compound	heat capacity (measured) [cal/(mol K)]
Te (298 K)	6.144
InSb (298 K)	11.82
Pb3O4 (298 K)	36.989
Se (grey, 298 K)	6.1
Mg2Si (298 K)	16.21
Sb (metal, 298 K)	6.08
ErCl3(H2O)6 (298 K)	82
Mg(OH)2 (298 K)	18.44
U3O8 (276 to 314 K)	59.8
Mo3Si (298 K)	22.219
NbC0.980 (298.15 K)	8.79
Si (average over range, 273 to 303 K)	4.8